KB5O8(H2O)4 (293 K) | lab-measured | elastic constant C22 36 GPa
Na0.44Ca0.56Al1.56Si2.44O8 (plagioclase, natural An56, finely twinned, treated as monoclinic, X=a Y=b Z=c*) | lab-measured | elastic constant C22 172 GPa